| composition | unit cell, experimental |
|---|---|
| Fe5B2P (tetragonal) | a = 5.488 Å, c = 10.364 Å |
| NaPt2 (Fd-3m, C15 Cu2Mg type) | a = 7.48 Å |
| ErNi4B (P6/mmm, 298 K) | a = 4.957 Å |
| OsO2 (P42/mnm, C4 (rutile) type) | a = 4.52 Å, c = 3.2 Å |
| HoRh | a = 3.388 Å |
| NaCaB5O6(OH)6(H2O)5 (ulexite) | a = 8.71 Å, b = 12.72 Å, c = 6.69 Å |
| CaO (Fm-3m, lime, rock-salt) | a = 4.807 Å |
| U (P42nm, β-U (Ab), 993 K) | a = 10.759 Å, c = 5.656 Å |